Measured properties

composition & method & transverse speed of sound [km/s] \\
\hline
ZnS (cubic, along [111], 300 K) & experiment & 2.6 \\
Mg1.86Fe0.14SiO4 (olivine, displacement along [001], along [010]) & experiment & 4.4 \\
SiO2 (P42/mnm, stishovite, isotropic average from elastic moduli, 298 K) & experiment & 7.4 \\
MnF2 (P42/mnm, polycrystal, rutile) & experiment & 2.8 \\
Al2O3 (R-3c, α-Al2O3, adiabatic, Hill average of single-crystal constants, 298 K) & experiment & 6.4 \\
RbCl (Fm-3m, rock salt, Hill average of single-crystal elastic constants, 300 K) & experiment & 1.6 \\
Pd77.5Cu6Si16.5 (amorphous, 298 K) & experiment & 1.8 \\
FeSiO3 (Pbca, orthoferrosilite, Voigt-Reuss-Hill average, 298 K) & experiment & 3.7 \\
H2O (ice, 90 K) & experiment & 2 \\
SrCl2 (Fm-3m, fluorite, Hill average from single-crystal constants, 300 K) & experiment & 2.2 \\
Ba0.075Sr0.025Yb0.1Co4Sb12 (Im-3, polycrystal, skutterudite, 99.4% dense, 298 K) & experiment & 2.8 \\
Y & experiment & 2.5 \\
LiCl (Fm-3m, rock salt, Hill average of measured single-crystal constants, 300 K) & experiment & 3.1 \\
LiNbO3 (shear mode of 41-degree X plate, along 41-degree rotated X) & experiment & 4.8 \\